Experiments find that Ar (solid) has a heat of fusion of 1.119 kJ/mol.